Reported measurements

## Ni (Fm-3m, fcc, K1, 298 K)
Experimental results
magnetic anisotropy constant: -0.00548 MJ/m³

## CrO2 (film, epitaxial, easy axis along c, 298 K)
Experimental results
magnetic anisotropy constant: 0.027 MJ/m³

## Ni (fcc, first cubic anisotropy constant, 4.2 K)
Experimental results
magnetic anisotropy constant: -0.12 MJ/m³

## SmFe11Ti (I4/mmm, ThMn12 type, total K1)
Experimental results
magnetic anisotropy constant: 4.8 MJ/m³

## CoPt (P4/mmm, ordered tetragonal CuAu(I) type, near-equiatomic composition, uniaxial crystal anisotropy)
Experimental results
magnetic anisotropy constant: 5 MJ/m³

## Fe4N (film, cubic K1, 60 nm epitaxial film on SrTiO3(001), 300 K)
Experimental results
magnetic anisotropy constant: 0.016 MJ/m³

## MnFe2O4 (spinel, K1, cubic, 90 K)
Experimental results
magnetic anisotropy constant: -0.02 MJ/m³

## Ni (fcc, 298 K)
Experimental results
magnetic anisotropy constant: -0.005 MJ/m³

## Fe0.25Co0.25Ni0.5 (K1; composition in %, 473 K)
Experimental results
magnetic anisotropy constant: 0.0004 MJ/m³

## NiFe2O4 (Fd-3m, spinel, 300 K)
Experimental results
magnetic anisotropy constant: -0.0069 MJ/m³

## CoFe2O4 (Fd-3m, film, spinel, PLD film on CoCr2O4-buffered substrate)
Experimental results
magnetic anisotropy constant: 0.43 MJ/m³

## Co (P63/mmc, hcp, uniaxial Ku1, 298 K)
Experimental results
magnetic anisotropy constant: 0.453 MJ/m³

## Y2Fe17N3 (4.2 K)
Experimental results
magnetic anisotropy constant: -1.3 MJ/m³

## Fe2O3 (powder, γ, cubic)
Experimental results
magnetic anisotropy constant: -0.0046 MJ/m³

## FePt (P4/mmm, L1_0, approximate)
Experimental results
magnetic anisotropy constant: 7 MJ/m³

## MgFe2O4 (Fd-3m, spinel, 293 K)
Experimental results
magnetic anisotropy constant: -0.0025 MJ/m³

## Ti0.04Fe2.96O4 (K1, 300 K)
Experimental results
magnetic anisotropy constant: -0.0196 MJ/m³

## Ni80Fe20 (Fm-3m, fcc)
Experimental results
magnetic anisotropy constant: 0.00027 MJ/m³

## CoFe2O4 (Fd-3m, cubic ferrite, 298 K)
Experimental results
magnetic anisotropy constant: 0.27 MJ/m³

## BaFe12O19 (hexagonal, K1, 77 K)
Experimental results
magnetic anisotropy constant: 0.43 MJ/m³

## Fe2.44Ti0.56O4 (titanomagnetite, K1, 290 K)
Experimental results
magnetic anisotropy constant: -0.007 MJ/m³

## Fe3O4 (Fd-3m, spinel, 300 K)
Experimental results
magnetic anisotropy constant: -0.013 MJ/m³

## MnTi0.44Fe1.56O4 (K1, 4.35 K)
Experimental results
magnetic anisotropy constant: 0.37 MJ/m³

## HfMnP (approximate effective K1 from anisotropy field; orthorhombic)
Experimental results
magnetic anisotropy constant: 2 MJ/m³

## BaFe12O19 (hexagonal, uniaxial Ku1)
Experimental results
magnetic anisotropy constant: 0.32 MJ/m³

## Co0.8Fe2.2O4 (K1, 293 K)
Experimental results
magnetic anisotropy constant: 0.29 MJ/m³

## Sm2Fe17N3 (slightly nitrogen-deficient, N3-delta, 298 K)
Experimental results
magnetic anisotropy constant: 8.1 MJ/m³

## Ni52.1Mn27.3Ga20.6 (2M martensite, magnitude only, 300 K)
Experimental results
magnetic anisotropy constant: 0.203 MJ/m³

## Co0.0371Mn0.722Fe2.234O4 (290 K)
Experimental results
magnetic anisotropy constant: 0.00936 MJ/m³

## Y3Fe5O12 (K1, doped with 0.17 wt% Ru and 0.13 wt% Zn, 77 K)
Experimental results
magnetic anisotropy constant: 0.03 MJ/m³

## Co (total uniaxial anisotropy energy)
Experimental results
magnetic anisotropy constant: 0.85 MJ/m³

## FePt (P4/mmm, film, L1_0, chemically ordered, uniaxial Ku)
Experimental results
magnetic anisotropy constant: 6 MJ/m³